Measured properties

Measurements on NaYF4 (Fm-3m, fluorite, metal atoms statistically distributed) yield a unit cell of a = 5.459 Å.
By experiment, one obtains for La5Ir4Sn10 (P4/mbm, Sc5Co4Si10 type) a unit cell of a = 14.088 Å, c = 4.69 Å.
Measurements on PbCu(SeO4)(OH)2 (franksousaite, monoclinic) yield a unit cell of a = 9.821 Å, b = 5.734 Å, c = 4.75 Å.
Measurements on SmCrTiO5 yield a unit cell of a = 7.5 Å, b = 8.62 Å, c = 5.79 Å.
By experiment, one obtains for Mn3P6O18(H2O)6 (R-3) a unit cell of a = 14.836 Å, c = 15.781 Å.
Measurements on Ba3CoTi2O9 (P63/mmc, hexagonal BaTiO3 type) yield a unit cell of a = 5.74 Å, c = 14.1 Å.
By experiment, one obtains for Yb4Rh7Ge6 (Im-3m, U4Re7Si6 type) a unit cell of a = 8.254 Å.
Measurements on HfC1.0 (298 K) yield a unit cell of a = 4.639 Å.
By experiment, one obtains for CuFe2O4 (Fd-3m, powder, spinel) a unit cell of a = 8.369 Å.
Measurements on LiFePO4 (powder, olivine, hydrothermal-type synthesis at 10 r/min; axis setting with b longest) yield a unit cell of a = 6.004 Å, b = 10.278 Å, c = 4.696 Å.
By experiment, one obtains for W (Pm-3n, β-W) a unit cell of a = 5.038 Å.
Measurements on EuCl3(H2O)6 (298 K) yield a unit cell of a = 9.67 Å.
Measurements on Ga2Te3 (F-43m, zinc blende, cation-vacancy zinc-blende cell) yield a unit cell of a = 5.886 Å.
By experiment, one obtains for CdIn2O4 (Fd-3m, spinel) a unit cell of a = 9.167 Å.
By experiment, one obtains for LiCN (orthorhombic) a unit cell of a = 3.73 Å, b = 6.52 Å, c = 8.73 Å.
Measurements on TiCu (P4/mmm, δ, L1_0) yield a unit cell of a = 3.14 Å, c = 2.856 Å.
Measurements on BaBe2Si2O7 (barylite) yield a unit cell of a = 9.79 Å, b = 11.61 Å, c = 4.63 Å.
By experiment, one obtains for Bi2NiMnO6 (ceramic, P21/n double perovskite, 500 K) a unit cell of a = 5.404 Å, b = 5.567 Å, c = 7.734 Å.
Measurements on Fe0.505Ti0.495 (Pm-3m, powder, CsCl type, Fe-rich limit of single-phase range, composition approximate, 293 K) yield a unit cell of a = 2.974 Å.
Measurements on MnSi (P213, B20, 298 K) yield a unit cell of a = 4.56 Å.
By experiment, one obtains for Al(OH)3 (nordstrandite) a unit cell of c = 10.2 Å.
By experiment, one obtains for Nd (P63/mmc, hcp) a unit cell of a = 3.662 Å.
By experiment, one obtains for Ca(Co0.5Os0.5)O3 (orthorhombic) a unit cell of a = 5.47 Å, b = 7.7 Å, c = 5.59 Å.
Measurements on Co5Zn21 (D8_1-3) yield a unit cell of a = 8.92 Å.